Values from experiment

formula & method & saturation magnetisation [T] \\
\hline
Ho (along [10-10], 4.2 K) & experiment & 3.8 \\
BaCoFe6O11 (Y-type hexaferrite, 298 K) & experiment & 0.23 \\
Ni (saturation flux density, 99.8% purity, 300 K) & experiment & 0.61 \\
SmFe11Ti & experiment & 1.2 \\
CuFe2O4 (slow-cooled, 0 K) & experiment & 0.2 \\
Fe0.938Si0.062 (3.2 wt% Si, 298 K) & experiment & 2 \\
MnAl (P4/mmm, L1_0, 298 K) & experiment & 0.62 \\
Y3Fe5O12 (Ia-3d, garnet) & experiment & 0.18 \\
Ni0.6Cu0.4Fe1.9Mn0.02O4 (ceramic, quenched from 1150 C, bulk density 5.35 g/cm3, not porosity corrected, 298 K) & experiment & 0.28 \\
Co (298 K) & experiment & 1.8 \\
NdFe11TiN (ThMn12 type) & experiment & 1.4 \\
MnAl0.9 (film, epitaxial film on GaAs(001) grown at 350 C, chemical order 0.9) & experiment & 0.33 \\
Fe (saturation, from moment per atom and density) & experiment & 2.2 \\
Co95.2Ta3.6Zr1.2 (amorphous, film, approximate value) & experiment & 1.5 \\
Cu2MnAl (300 K) & experiment & 0.7 \\
Fe40Ni38Mo4B18 (amorphous, metallic glass, saturation induction) & experiment & 0.88 \\